Experimental results

composition & method & thermal conductivity [W/(m K)] \\
\hline
CaO (ceramic, rough value, 373 K) & experiment & 16 \\
Cu (298 K) & experiment & 415 \\
Kr (solid, 116 K) & experiment & 0.25 \\
Ta (superconducting state, typical, depends on purity, 0.6 K) & experiment & 3 \\
Fe (bcc, 293 K) & experiment & 76 \\
Al (99% pure, 373 K) & experiment & 218 \\
ThO2 (ceramic, approximate, 373 K) & experiment & 10 \\
BeO (single crystal or low-porosity sintered, 1273 K) & experiment & 20 \\